| composition | saturation moment per atom [μB], lab-measured |
|---|---|
| Na5Co3F14 (chiolite type) | 0.141 |
| Tm (extrapolated to 0 K) | 7 |
| SmFe2Co8SiC0.5 (I41/amd, powder, BaCd11 type, 4.2 K) | 0.746 |
| Ba2FeReO6 (Fm-3m, polycrystal, double perovskite, at 6 T, low temperature) | 0.302 |
| Zr0.92Ti0.08Zn2 (ground-state spontaneous moment, per formula unit) | 0.0777 |
| CoFeGaO4 (spinel, quenched) | 0.439 |
| Cu2MnSn (printed as average moment per Mn atom) | 1.02 |
| YNi3 | 0.04 |
| Sr2FeMoO6 (I4/m, polycrystal, tetragonal double perovskite, 100 K) | 0.325 |
| Ni0.8Zn0.2Fe2O4 (Fd-3m, spinel) | 0.543 |
| Y2.60Ca0.40Fe4.60Si0.40O12 (Ia-3d, garnet, extrapolated to infinite field and 0 K, 0 K) | 0.149 |
| NiFe1.55Al0.45O4 (annealed, extrapolated to 0 K) | 0.0871 |